By experiment, one obtains for HgBa2CaCu2O6.21 (Hg-1212, tetragonal, optimum oxygen doping) a unit cell of a = 3.86 Å, c = 12.65 Å.
Measurements on Li1.5Mn0.75Ni0.25O2.5 (R-3m, powder, α-NaFeO2 type) yield a unit cell of a = 2.86 Å, c = 14.22 Å.
Measurements on ThO2 (cF12) yield a unit cell of a = 5.59 Å.
By experiment, one obtains for Al2Si2O5(OH)4 (halloysite) a unit cell of a = 5.14 Å, b = 8.9 Å, c = 14.9 Å.